Reported measurements

Measurements on CsCl (Pm-3m, α (CsCl structure), approximate, common value for Ar, Kr and Xe, for Xe) yield an activation energy of diffusion of 1.2 eV.
Measurements on Cu (dilute impurity, for Ga) yield an activation energy of diffusion of 2 eV.
By experiment, one obtains for Ni (Fm-3m, fcc, for Ni) an activation energy of diffusion of 2.9 eV.
Measurements on PdH0.64 (α', above 220 K, for H) yield an activation energy of diffusion of 0.24 eV.
Measurements on Si (substitutional, for Au, 1373 to 1473 K) yield an activation energy of diffusion of 2.04 eV.
By experiment, one obtains for ZnSe (for Ga, 1173 to 1373 K) an activation energy of diffusion of 3 eV.
By experiment, one obtains for Hg0.8Cd0.2Te (fast component, interstitial branch at high Hg pressure (1 atm), for Hg, 623 to 773 K) an activation energy of diffusion of 0.61 eV.
Measurements on Ag (dilute, for Au, 923 to 1233 K) yield an activation energy of diffusion of 1.99 eV.
By experiment, one obtains for Pt (fcc, self-diffusion, for Pt) an activation energy of diffusion of 2.96 eV.
By experiment, one obtains for UO2 (two studies disagree strongly, for Kr) an activation energy of diffusion of 3.2 eV.
By experiment, one obtains for ZrO2 (film, from oxidation, for O, 573 to 663 K) an activation energy of diffusion of 1.24 eV.
Measurements on Cd (for Cd, in the basal plane) yield an activation energy of diffusion of 0.82 eV.
Measurements on Nb (Im-3m, bcc, for O) yield an activation energy of diffusion of 1.1401 eV.
Measurements on CdSb (for Fe) yield an activation energy of diffusion of 0.74 eV.
By experiment, one obtains for Si (for Pt) an activation energy of diffusion of 2.18 eV.
Measurements on SiO2 (amorphous, film, Ga2O3 vapour source, H2+H2O, for Ga, 1073 to 1173 K) yield an activation energy of diffusion of 2.46 eV.